Reported measurements

formula, source, transition pressure [GPa]
"Ge (Fd-3m, diamond (cF8), to tI4 (beta-Sn type), 298 K)", measured, 9